Laboratory data

[measured] Ag2S (α, monoclinic): band gap = 1.0 eV
[measured] OHNH3PbI2Cl: band gap = 3.7 eV